Reported measurements

In the laboratory, CuFeS2 (I-42d, chalcopyrite, for Cu-S) shows a bond length of 2.299 Å.
In the laboratory, Fe2SiO4 (Pnma, olivine, two of four bonds in tetrahedron, for Si-O) shows a bond length of 1.63 Å.
According to lab measurements, V2O5 (longer V-O_II bond, for V-O) has a bond length of 2.02 Å.
According to lab measurements, CuH10(AsO4)4 (P-1, shortest As-O, for As-O) has a bond length of 1.638 Å.
In the laboratory, RbGe2In0.5As3.5 (Ge(2)-As(1), for Ge-As) shows a bond length of 2.455 Å.
According to lab measurements, KCuF3 (I4/mcm, for Cu-F) has a bond length of 1.889 Å.
According to lab measurements, Ba0.985La0.01TiO3 (Ti-O2 bond, for Ti-O) has a bond length of 1.999 Å.
According to lab measurements, Co(NH3)5(N3)3 (orthorhombic, Co to azide nitrogen, for Co-N) has a bond length of 1.943 Å.
In the laboratory, Mn1.5Fe0.5PO4(OH) (P21/c, triploidite, shortest bond at P(3) site, P(3)-O(16), for P-O) shows a bond length of 1.513 Å.
According to lab measurements, WC (hexagonal, for W-C) has a bond length of 2.18 Å.
In the laboratory, KN3 (for K-N) shows a bond length of 2.96 Å.
In the laboratory, SrAl2B2O7 (average over the Sr coordination shell, for Sr-O) shows a bond length of 2.552 Å.
In the laboratory, NbSnS2 (P63/mmc, powder, for Nb-S) shows a bond length of 2.48 Å.
In the laboratory, AgBiO3 (R-3, powder, ilmenite-type, shorter of two distances, for Bi-O, 296 K) shows a bond length of 2.106 Å.
According to lab measurements, Mg2SiO4 (Imma, beta (modified spinel), mean, M1 octahedron, for Mg-O) has a bond length of 2.069 Å.
In the laboratory, MgSiN2 (Pna21, wurtzite-related, mean of 4 bonds, for Si-N) shows a bond length of 1.76 Å.